composition & method & Poisson's ratio \\
\hline
BaFe12O19 (ceramic, sintered magnet, 296 K) & experiment & 0.28 \\
Gd3Ga5O12 (Ia-3d, garnet) & experiment & 0.28 \\
Be (P63/mmc, polycrystal, hcp, hot-pressed powder) & experiment & 0.024 \\
Al2O3 (R-3c, α, isotropic average) & experiment & 0.234 \\
MgSiN2 (ceramic) & experiment & 0.237 \\
Cd (polycrystal) & experiment & 0.295 \\
Pb (approximate) & experiment & 0.45 \\
SrF2 & experiment & 0.25 \\
Mg (hcp) & experiment & 0.33 \\
KZnF3 (Pm-3m, perovskite, Hill average of measured single-crystal constants, 295 K) & experiment & 0.289 \\
Cu (polycrystal, worked, 291 K) & experiment & 0.337 \\
Mo (Hill average from single-crystal stiffnesses, 180 K) & experiment & 0.3 \\